Experiment gives Cr2.04Se3 (P-31c, trigonal) a Néel temperature of 43 K.
Experiment gives EuRh2Ge2 a Néel temperature of 14 K.
Experiments find that CePt3Si (P4mm, tetragonal P4mm, CePt3B type) has a Néel temperature of 2.2 K.
Experiments find that YVO3 (perovskite) has a Néel temperature of 110 K.
Experiment gives MnS (fcc lattice of Mn ions) a Néel temperature of 165 K.
Experiments find that Sm3Ga5O12 has a Néel temperature of 0.97 K.
Experiments find that LiCrO2 (O3, 3D magnetic order) has a Néel temperature of 61 K.
Experiments find that Tm3Al2 has a Néel temperature of 3 K.
Experiments find that KMnCl3(H2O)2 (P-1) has a Néel temperature of 2.7 K.
Experiment gives MnO2 (P42/mnm, rutile, powder and single crystals) a Néel temperature of 94 K.
Experiments find that YVO3 (onset of C-type order; changes to G-type below 77 K) has a Néel temperature of 116 K.
Experiments find that CrSBr (Pmmn, bulk, A-type) has a Néel temperature of 132 K.
Experiments find that Tb0.1Y0.9 has a Néel temperature of 52 K.
Experiment gives EuVO3 (distorted perovskite, V sublattice) a Néel temperature of 120 K.
Experiment gives MnSe2 (Pa-3, pyrite) a Néel temperature of 47 K.
Experiments find that GdCl3(H2O)6 has a Néel temperature of 0.18 K.
Experiments find that MnAs0.88P0.12 (Pnma, MnP type) has a Néel temperature of 220 K.
Experiments find that Sr2YbRuO6 (double perovskite) has a Néel temperature of 44 K.
Experiments find that YBa2Cu3O6 has a Néel temperature of 410 K.
Experiments find that ErMnO3 (hexagonal, Mn spin order, zero field) has a Néel temperature of 80 K.
Experiment gives MnO (Fm-3m, rocksalt, both powder and single crystal) a Néel temperature of 118 K.
Experiment gives UAs0.97Se0.03 (upper limit of incommensurate phase) a Néel temperature of 122 K.
Experiment gives GdAu (in 19.3 kOe field) a Néel temperature of 31 K.
Experiment gives TmCrO3 (Pnma, Cr sublattice) a Néel temperature of 124 K.
Experiments find that DyGa2 (hexagonal) has a Néel temperature of 11 K.
Experiments find that SmBa2Cu3O6.9 (rare-earth ordering, oxygen-rich, oxygen deficiency about 0.1) has a Néel temperature of 0.61 K.
Experiments find that NpC0.93 (Fm-3m, powder, NaCl type, possibly too high; susceptibility suggests lower) has a Néel temperature of 310 K.
Experiment gives Ce7Ni3 (P63mc, Th7Fe3 type) a Néel temperature of 1.8 K.
Experiments find that Ho (P63/mmc, hcp, approximate, onset of spiral antiferromagnetic state) has a Néel temperature of 131 K.
Experiment gives MnSe (cubic) a Néel temperature of 150 K.
Experiments find that PrO2 (face-centered cubic) has a Néel temperature of 14 K.
Experiment gives HoNi2B2C a Néel temperature of 5.5 K.